Experimental results

[measured] Ge (for Ga, 1123 K): diffusion coefficient = 6e-13 cm²/s
[measured] CuI (γ, for Cu, 628 K): diffusion coefficient = 4.1e-07 cm²/s
[measured] GaAs (Be-doped, p-type, 3e18 cm-3 holes as grown, for Ga, 1145 K): diffusion coefficient = 2.37e-18 cm²/s
[measured] Cu (for Zn, 773 K): diffusion coefficient = 4e-14 cm²/s